Laboratory data

compound, source, hyperfine field [T]
"Fe1.5Mn1.5Si (powder, A,C sites, approximate, for Fe, 4.2 K)", experimental, 5.8
"Lu2Fe14B (4c site, for Fe, 298 K)", experimental, 24
"Gd2Fe14B (16k2 site, for Fe, 4.2 K)", experimental, 36
"Fe7(Se0.90Te0.10)8 (average over all sites, for Fe, 128 K)", experimental, 22
"Fe (film, bulk-like layers, 21-layer Fe(110) film on W(110), prepared at 300 K, for Fe)", experimental, 33
"BaSmCu0.2Fe1.8O5.1 (powder, double perovskite, high-spin Fe2+ component, for Fe, 77 K)", experimental, 8
"Fe4N (Pm-3m, powder, γ' perovskite-type, FeI site, for Fe, 4.2 K)", experimental, 37
"Fe3O4 (magnetite, tetrahedral A site, bulk, for Fe)", experimental, 49
"Fe3O4 (powder, magnetite, lower-field sextet, minor phase in natural hematite, for Fe, 298 K)", experimental, 46
"BaCo2Si2O7 (Co site 1 or 2 (assignment ambiguous), ordered state, for Co)", experimental, 10
"Fe2O3 (R-3c, polycrystal, α, haematite, for Fe, 300 K)", experimental, 51
"Y2Co14B (4e site, for Co, 4.2 K)", experimental, 9.8
"Fe (dilute impurity in iron host, for Th)", experimental, 31
"YFe11Ti (I4/mmm, ThMn12 type, 8i site, for Fe, 80 K)", experimental, 31
"FeOOH (powder, goethite (α), component in mixed corrosion products, possibly impure or fine-grained, for Fe, 300 K)", experimental, 36
"FeO(OH) (goethite, for Fe, 4.2 K)", experimental, 51
"Li0.5Mg0.08Cr1.25Fe1.197O4 (ceramic, spinel, tetrahedral A site, for Fe, 77 K)", experimental, 49
"Fe2MnAl (fct disordered, average of field distribution; sample also contains L21 phase, for Fe, 80 K)", experimental, 18
"Y2Co14B (8j1 site, for Co, 4.2 K)", experimental, 12
"Ce3Fe25Cr4 (average over Fe sites, for Fe, 4.2 K)", experimental, 19
"Fe2O3 (maghemite, one of two components resolved in external magnetic field, site not assigned, for Fe)", experimental, 50
"Fe2.34Mg0.49O4 (powder, maghemite, octahedral B site, for Fe, 20 K)", experimental, 52
"FeOOH (goethite, for Fe, 295 K)", experimental, 38
"Fe3B (amorphous, average of distribution, for Fe, 80 K)", experimental, 27
"Ni (at dilute implanted Dy impurity, second component, extrapolated to 0 K, for Dy)", experimental, 464
"Gd2Co7B3 (Gd 1a site, for Gd, 4.2 K)", experimental, 3.2
"HgCr2Se4 (Fd-3m, spinel, C (anion) site, 77Br/77Se probe, spectra interpretation not unequivocal, for Se, 77 K)", experimental, 5.2
"Lu2Fe14B (average over Fe sites, for Fe, 4.2 K)", experimental, 31
"FeCr2S4 (Fd-3m, spinel, tetrahedral A site, for Fe, 22 K)", experimental, 19
"Fe2O3 (α (hematite), minor phase in olivine heated 17 h at 1200 °C, for Fe, 298 K)", experimental, 52
"Fe2.25Mn0.75Si (powder, A,C sites, one of five components, for Fe, 4.2 K)", experimental, 10
"Ni (for Ni, 4.2 K)", experimental, 7.5